Laboratory data

Task: give the experimental result for PbFe4O7 (P312, at 470 nm, plumboferrite, higher of two polarisations).
Answer: reflectance 27.2 %

Q: What reflectance has been measured for Ni (at 2250 nm, derived from optical constants, 298 K)?
A: 85.5 %.

Task: give the experimental result for Cu3AsS4 (at 624 nm, luzonite, natural mineral, As partly replaced by Sb, in the basal plane).
Answer: reflectance 28.1 %

Task: give the experimental result for Bi2S3 (Pnma, at 580 nm, bismuthinite, R2, higher of two polarisations).
Answer: reflectance 49 %

Q: What reflectance has been measured for PtAs2 (sperrylite, natural mineral, in air)?
A: 55.5 %.

Task: give the experimental result for CuFeSe2 (at 470 nm, eskebornite, in the basal plane).
Answer: reflectance 30.6 %

Task: give the experimental result for Ag2HgS2 (P21/c, at 640 nm, imiterite, R2, higher of two polarised values).
Answer: reflectance 30.3 %

Q: What reflectance has been measured for Fe (at 550 nm)?
A: 58 %.

Q: What reflectance has been measured for PbS (Fm-3m, at 470 nm, galena, natural mineral, polished section)?
A: 47.9 %.

Q: What reflectance has been measured for PbHgCu3BiSe5 (at 700 nm, petrovicite, R2, polished section)?
A: 45.5 %.

Q: What reflectance has been measured for AgPbSbS3 (P21/c, at 400 nm, freieslebenite, R2, higher reflectance of anisotropic section)?
A: 46.7 %.

Q: What reflectance has been measured for Ag (at 9000 nm, solid piece)?
A: 98.9 %.